{"formula": "Al62Cu25.5Fe12.5 (icosahedral quasicrystal, Murnaghan EOS fit)", "source": "experimental", "bulk modulus [GPa]": 155}
{"formula": "SiO2 (α-quartz)", "source": "experimental", "bulk modulus [GPa]": 37.1}
{"formula": "Cu", "source": "experimental", "bulk modulus [GPa]": 135}
{"formula": "Al2O3 (R-3c, corundum)", "source": "experimental", "bulk modulus [GPa]": 257}
{"formula": "Fe80B20 (amorphous, 293 K)", "source": "experimental", "bulk modulus [GPa]": 141}
{"formula": "Pb (isothermal, converted from adiabatic elastic data, 595.6 K)", "source": "experimental", "bulk modulus [GPa]": 33.64}
{"formula": "Mo (Im-3m, bcc)", "source": "experimental", "bulk modulus [GPa]": 272}
{"formula": "Pr (isothermal, 298 K)", "source": "experimental", "bulk modulus [GPa]": 30.6}
{"formula": "KCl (adiabatic, 373 K)", "source": "experimental", "bulk modulus [GPa]": 17.73}
{"formula": "Au (Fm-3m, fcc, adiabatic, 4 K)", "source": "experimental", "bulk modulus [GPa]": 180}
{"formula": "Pb (Fm-3m, fcc)", "source": "experimental", "bulk modulus [GPa]": 42.9}
{"formula": "Au (Fm-3m, fcc)", "source": "experimental", "bulk modulus [GPa]": 166}
{"formula": "Ge (Fd-3m, diamond)", "source": "experimental", "bulk modulus [GPa]": 76.8}
{"formula": "Cr2O3 (R-3c, eskolaite (corundum), isothermal, K' fixed at 4, 298 K)", "source": "experimental", "bulk modulus [GPa]": 238}
{"formula": "Fe3Al2(SiO4)3 (almandine, from measured single-crystal elastic constants)", "source": "experimental", "bulk modulus [GPa]": 180.1}
{"formula": "CaWO4 (I41/a, scheelite, adiabatic, 298 K)", "source": "experimental", "bulk modulus [GPa]": 76.5}
{"formula": "TaC0.994 (polycrystal, hot-pressed, adjusted to zero porosity, 298 K)", "source": "experimental", "bulk modulus [GPa]": 345}
{"formula": "SiO2 (polycrystal, α quartz, adiabatic, polycrystalline average, 298 K)", "source": "experimental", "bulk modulus [GPa]": 38}
{"formula": "MgF2 (P42/mnm, rutile, isothermal, 298 K)", "source": "experimental", "bulk modulus [GPa]": 97.1}
{"formula": "NH3 (solid, high-pressure solid, extrapolated to zero pressure, 298 K)", "source": "experimental", "bulk modulus [GPa]": 7.56}
{"formula": "NaF (from measured single-crystal elastic constants, 260 K)", "source": "experimental", "bulk modulus [GPa]": 49.1}
{"formula": "MgAl2O4 (adiabatic, isotropic average from single-crystal moduli, 300 K)", "source": "experimental", "bulk modulus [GPa]": 209.9}
{"formula": "EuB6 (200 K)", "source": "experimental", "bulk modulus [GPa]": 167}
{"formula": "Ti (P63/mmc, α (hcp), derived from measured elastic constants, 298 K)", "source": "experimental", "bulk modulus [GPa]": 107.3}